Measured properties

In the laboratory, Ga (Cmce, orthorhombic, 273 to 302.9 K) shows a volume thermal expansion coefficient of 58 10⁻⁶/K.

According to lab measurements, Pb (600 K) has a volume thermal expansion coefficient of 105 10⁻⁶/K.

According to lab measurements, Al0.5Ga0.5PO4 (C2221, powder, low-cristobalite) has a volume thermal expansion coefficient of 71.9 10⁻⁶/K.

According to lab measurements, SiO2 (coesite, 293 to 1273 K) has a volume thermal expansion coefficient of 6.9 10⁻⁶/K.

In the laboratory, As (298 K) shows a volume thermal expansion coefficient of 14.1 10⁻⁶/K.

According to lab measurements, SiO2 (quartz, above the alpha-beta transition, 1073 K) has a volume thermal expansion coefficient of -3 10⁻⁶/K.

According to lab measurements, KI (150 K) has a volume thermal expansion coefficient of 109 10⁻⁶/K.

According to lab measurements, Ga (273 to 303 K) has a volume thermal expansion coefficient of 55 10⁻⁶/K.

In the laboratory, CaAl2Si2O8 (anorthite, 293 to 1273 K) shows a volume thermal expansion coefficient of 14.1 10⁻⁶/K.

In the laboratory, LiF shows a volume thermal expansion coefficient of 102 10⁻⁶/K.

In the laboratory, GeO2 (P42/mnm, rutile, 298 K) shows a volume thermal expansion coefficient of 13.9 10⁻⁶/K.

In the laboratory, MgF2 (P42/mnm, rutile, 298 K) shows a volume thermal expansion coefficient of 37.66 10⁻⁶/K.